Measurements on Be (hexagonal, for Be, in the basal plane, 836 to 1342 K) yield a diffusion prefactor D0 of 0.52 cm²/s.
Measurements on TiO2 (P42/mnm, rutile, 4He, natural sample, for He) yield a diffusion prefactor D0 of 5.79 cm²/s.
By experiment, one obtains for Be (protium, absence of trapping, for H) a diffusion prefactor D0 of 3e-07 cm²/s.
By experiment, one obtains for Cu (Fm-3m, fcc, for Ni) a diffusion prefactor D0 of 2.7 cm²/s.
Measurements on Pb (for Pb) yield a diffusion prefactor D0 of 0.887 cm²/s.
Measurements on Al (for Zn, 678 to 927 K) yield a diffusion prefactor D0 of 1.1 cm²/s.
By experiment, one obtains for InAs (surface erosion, for Te) a diffusion prefactor D0 of 3.43e-05 cm²/s.
By experiment, one obtains for Pd (Einstein coefficient in beta-hydride, extrapolated to zero hydrogen content and zero pressure, for H, 208 to 338 K) a diffusion prefactor D0 of 0.0113 cm²/s.
Measurements on Ca5(PO4)3OH (ceramic, hydroxyapatite, water vapour pressure below 4.0 kPa, for Ca, 1273 to 1673 K) yield a diffusion prefactor D0 of 41 cm²/s.
By experiment, one obtains for Ti (beta, iodide Ti, for Fe, 1198 to 1473 K) a diffusion prefactor D0 of 0.0078 cm²/s.
By experiment, one obtains for InAs (for S) a diffusion prefactor D0 of 6.8 cm²/s.
Measurements on Hf (P63/mmc, α (hcp), for O) yield a diffusion prefactor D0 of 0.66 cm²/s.